{"formula": "GaAs ((110) face, n-type, air-exposed cleaved surface, unannealed, with Cr, I-V)", "source": "experimental", "Schottky barrier for electrons [eV]": 0.68}
{"formula": "ZnO ((0001) face, O-terminated, n-type, with Pt)", "source": "experimental", "Schottky barrier for electrons [eV]": 0.85}